Experiments find that Fe2O3 has a formation enthalpy of -824 kJ/mol.
Experiment gives MgAl2O4 (298 K) a formation enthalpy of -2310 kJ/mol.
Experiment gives Pr2O3 a formation enthalpy of -1830 kJ/mol.
Experiment gives CuCl (298.15 K) a formation enthalpy of -138 kJ/mol.
Experiment gives CoBr2(H2O)6 (monoclinic) a formation enthalpy of -2020 kJ/mol.
Experiment gives NH4Cl (cubic, 298 K) a formation enthalpy of -316 kJ/mol.
Experiments find that Pr2O3 (A-type hexagonal, 298 K) has a formation enthalpy of -1820 kJ/mol.
Experiments find that Cs2ZrBr6 (298 K) has a formation enthalpy of -1660 kJ/mol.
Experiment gives UO3(H2O)0.648 (298.15 K) a formation enthalpy of -1420 kJ/mol.
Experiments find that MgCd (Pmma, B19) has a formation enthalpy of -16 kJ/mol.
Experiment gives NaBr (Fm-3m, B1, 298 K) a formation enthalpy of -361 kJ/mol.
Experiment gives W2C (β) a formation enthalpy of -26 kJ/mol.
Experiment gives MgAl2O4 (298.15 K) a formation enthalpy of -2300 kJ/mol.
Experiments find that Mn2O3 (bixbyite, 298 K) has a formation enthalpy of -959 kJ/mol.
Experiments find that CoP (Pnma, MnP type, from red phosphorus) has a formation enthalpy of -126 kJ/mol.
Experiment gives AlPO4 (α, berlinite, 298.15 K) a formation enthalpy of -1730 kJ/mol.